Measured properties

## SrRuO3 (perovskite, pseudocubic lattice parameter)
Lab-measured results
unit cell: a = 3.941 Å

## Pd4Th (Pm-3m, L1_2)
Lab-measured results
unit cell: a = 4.113 Å

## Ag3AuTe2 (petzite, cubic)
Lab-measured results
unit cell: a = 10.38 Å

## Na2Ca4Al10Si26O72(H2O)30 (stilbite)
Lab-measured results
unit cell: a = 13.6 Å, b = 18.2 Å